Ag3SbS3 (pyrostilpnite, specific gravity, small natural crystal aggregate) was studied experimentally, and its density equals 5.94 g/cm³. SiC (27R) was studied experimentally, and its density equals 3.21 g/cm³. As measured, Th (293 K) is found to have a density of 11.66 g/cm³. As measured, Sn (I41/amd, β (white tin), tetragonal, 293 K) is found to have a density of 7.3 g/cm³. As measured, CuSO4(H2O)5 (P-1, chalcanthite) is found to have a density of 2.286 g/cm³. As measured, BeSO4(H2O)4 (I4/mcm) is found to have a density of 1.713 g/cm³. Hg (trigonal, 83 K) was studied experimentally, and its density equals 14.469 g/cm³. PbBr2 was studied experimentally, and its density equals 6.7 g/cm³. As measured, Ni3B7O13Br (Pca21, orthorhombic boracite) is found to have a density of 4.1 g/cm³. AlF3(H2O)3.5 (298 K) was studied experimentally, and its density equals 1.914 g/cm³. As measured, TlNiS2 (powder, hexagonal) is found to have a density of 6.896 g/cm³. Ca5(PO4)3F (P63/m, fluorapatite, from X-ray cell) was studied experimentally, and its density equals 3.201 g/cm³.